Reported measurements

Experiment gives CdCl2 (293 to 423 K) a volume thermal expansion coefficient of 73 10⁻⁶/K.
Experiment gives I2 (at about 0.9 of melting temperature) a volume thermal expansion coefficient of 270 10⁻⁶/K.
Experiments find that SiO2 (α-quartz, 298 K) has a volume thermal expansion coefficient of 35 10⁻⁶/K.
Experiments find that CaAl2Si2O8 (anorthite) has a volume thermal expansion coefficient of 14 10⁻⁶/K.
Experiment gives Mo a volume thermal expansion coefficient of 14.6 10⁻⁶/K.
Experiment gives CsI (Pm-3m, B2 (CsCl type)) a volume thermal expansion coefficient of 121.2 10⁻⁶/K.
Experiment gives SiO2 (P42/mnm, stishovite, mean over range, 300 to 1800 K) a volume thermal expansion coefficient of 22 10⁻⁶/K.
Experiments find that Sm3Ga5O12 (Ia-3d, garnet, cubic, 293 K) has a volume thermal expansion coefficient of 19.2 10⁻⁶/K.
Experiments find that Ir (Fm-3m, fcc, reference-temperature value, expansion taken linear in T) has a volume thermal expansion coefficient of 16 10⁻⁶/K.
Experiment gives PbZrO3 (cubic perovskite, 1000 K) a volume thermal expansion coefficient of 32 10⁻⁶/K.
Experiments find that SiO2 (quartz, 298 K) has a volume thermal expansion coefficient of 35 10⁻⁶/K.
Experiments find that Fe3Al2(SiO4)3 (garnet, 673 K) has a volume thermal expansion coefficient of 25 10⁻⁶/K.
Experiments find that PH4I (90 to 194 K) has a volume thermal expansion coefficient of 160 10⁻⁶/K.
Experiments find that BaTiO3 (cubic, 393 K) has a volume thermal expansion coefficient of 29.4 10⁻⁶/K.
Experiments find that Si (300 K) has a volume thermal expansion coefficient of 7.62 10⁻⁶/K.
Experiment gives PBr3 (90 to 194 K) a volume thermal expansion coefficient of 290 10⁻⁶/K.
Experiment gives U (α, orthorhombic, 298 to 398 K) a volume thermal expansion coefficient of 45.8 10⁻⁶/K.
Experiments find that SiO2 (β-quartz, mean in the high-temperature β field, relative to volume extrapolated to 298 K) has a volume thermal expansion coefficient of -7.7 10⁻⁶/K.
Experiment gives Cs0.89Fe3(Si3.08Fe0.90Al0.02)O10(OH)2 (C2/m, Cs-tetra-ferri-annite, mean from room temperature) a volume thermal expansion coefficient of 30.9 10⁻⁶/K.
Experiment gives Mg (293 K) a volume thermal expansion coefficient of 76.2 10⁻⁶/K.
Experiments find that MgF2 (P42/mnm, rutile, 298 K) has a volume thermal expansion coefficient of 32.4 10⁻⁶/K.
Experiments find that Na0.05Ca0.95Al1.95Si2.05O8 (plagioclase, 673 K) has a volume thermal expansion coefficient of 12 10⁻⁶/K.
Experiments find that KCl (Fm-3m, rock salt, 298 K) has a volume thermal expansion coefficient of 105 10⁻⁶/K.
Experiments find that Nb (three times linear coefficient) has a volume thermal expansion coefficient of 22 10⁻⁶/K.